Laboratory data

Experiment gives CdS (chemically prepared surface, with Cu, 298 K) a Schottky barrier for electrons of 0.5 eV.
Experiment gives ZnO ((000-1) face, chemically cleaned, air-exposed, with Ag) a Schottky barrier for electrons of 0.77 eV.
Experiment gives Ge (n-type, highest reported value, with Hf, 300 K) a Schottky barrier for electrons of 0.64 eV.
Experiments find that SiC (P63mc, 4H, n-type, contact annealed 500 C 60 h in vacuum, with Ti) has a Schottky barrier for electrons of 0.95 eV.
Experiment gives GaAs ((100) face, epitaxial contact deposited at 350 C, annealed at about 580 C; approximate, with Sc0.32Er0.68As) a Schottky barrier for electrons of 1.03 eV.
Experiments find that GaP (n-type, chemically etched surface, with Pt, 300 K) has a Schottky barrier for electrons of 1.45 eV.
Experiment gives Al0.14Ga0.86N (film, with Au) a Schottky barrier for electrons of 1.3 eV.
Experiments find that Si (n-type, approximate, with Mo, 300 K) has a Schottky barrier for electrons of 0.68 eV.